Experimental results

composition, source, formation enthalpy [kcal/mol]
"Ca(OH)2 (CdI2 type, 298 K)", measured, -235.5
YbH2 (298 K), measured, -42.1
Pt5Se4 (298 K), measured, -63.4
"OsO4 (white, 298 K)", measured, -92.2
(NH4)2ZrF6, measured, -697.5
CuO (298 K), measured, -37.1
"ZrSi (Pnma, B27, 298 K)", measured, -35.3
"CuS (covellite, 298 K)", measured, -11.6
ThCl4 (298 K), measured, -284.9
TiB2.056C0.009N0.003 (298 K), measured, -76.78
Ta5Si3 (298 K), measured, -76
PuF3 (tysonite type), measured, -375
"Sb2S3 (amorphous, orange, 298 K)", measured, -36
AlBr3(NH3) (298 K), measured, -177.6
AlNH4(SO4)2 (298 K), measured, -561.24
Ca3(PO4)2 (298 K), measured, -972.4